Reported measurements

When Mn0.85Zn0.15F2 (P42/mnm, rutile, Curie-Weiss fit 76-295 K) is measured, the Curie-Weiss temperature is -85 K.
When NiPtF6 (R-3, LiSbF6 type) is measured, the Curie-Weiss temperature is 4 K.
When Au0.95Co0.05 is measured, the Curie-Weiss temperature is -49 K.
When YbCrO3 (Yb3+ contribution to susceptibility only, along a) is measured, the Curie-Weiss temperature is -12 K.
Researchers measured Tm (Curie-Weiss fit to high-temperature susceptibility) and found that its Curie-Weiss temperature is 17 K.
When EuRu4As12 (Im-3, filled skutterudite) is measured, the Curie-Weiss temperature is -7.4 K.
When HoNi2B2C (in the basal plane) is measured, the Curie-Weiss temperature is 17 K.
Researchers measured NaV3(SO4)2(OH)6 (jarosite) and found that its Curie-Weiss temperature is 52 K.
Researchers measured Zn77Sc16Fe7 (icosahedral quasicrystal) and found that its Curie-Weiss temperature is 6.5 K.
When YMn4Al8 (I4/mmm, ThMn12 type) is measured, the Curie-Weiss temperature is 5 K.
When TbAl2 is measured, the Curie-Weiss temperature is 110 K.
Researchers measured YbPt (uncertainty 10 K) and found that its Curie-Weiss temperature is 0 K.
When HoAs is measured, the Curie-Weiss temperature is 1 K.
Researchers measured TlMnCrF6 (Fd-3m, RbNiCrF6 type) and found that its Curie-Weiss temperature is -55 K.
Researchers measured CoTiO3 (R-3, ilmenite) and found that its Curie-Weiss temperature is -15 K.
Researchers measured MnAu2 (tetragonal) and found that its Curie-Weiss temperature is 451 K.
When MnSe0.9Te0.1 (Fm-3m, NaCl type) is measured, the Curie-Weiss temperature is -350 K.
Researchers measured RbFeCl3 (fit above 80 K) and found that its Curie-Weiss temperature is 8 K.
When Na8Al6Si6O24 (sodalite, sodium electrosodalite, Na-loaded) is measured, the Curie-Weiss temperature is -168 K.
Researchers measured WCl5 and found that its Curie-Weiss temperature is 20 K.
Researchers measured CaCrF5 (powder) and found that its Curie-Weiss temperature is -28 K.
Researchers measured NdOs4P12 (filled skutterudite, Curie-Weiss fit above 50 K) and found that its Curie-Weiss temperature is -23 K.
When Ni0.6286Cu0.3415Si0.0298 (fcc, modified Curie-Weiss fit with Pauli term) is measured, the Curie-Weiss temperature is 117 K.
Researchers measured EuTe (nonconducting sample) and found that its Curie-Weiss temperature is -1 K.
When Pd2MnIn (L2_1/B2, slow-cooled) is measured, the Curie-Weiss temperature is -50 K.
Researchers measured Ce0.732Th0.268 (γ, approximate, asymptotic fit above the valence transition) and found that its Curie-Weiss temperature is -150 K.
Researchers measured CaFeSi2O6 (hedenbergite) and found that its Curie-Weiss temperature is 35 K.
Researchers measured CsCuCl3 (fit below 420 K Jahn-Teller transition, along c) and found that its Curie-Weiss temperature is 22 K.
When EuPd2Si2 is measured, the Curie-Weiss temperature is 3 K.
When K2Mn3(VO4)2(CO3) (P63/m, Curie-Weiss fit 200-300 K with temperature-independent term, B = 1 T) is measured, the Curie-Weiss temperature is -114 K.
Researchers measured KMnF4 and found that its Curie-Weiss temperature is -15 K.
Researchers measured Gd2NiB10 (Pbam) and found that its Curie-Weiss temperature is -28 K.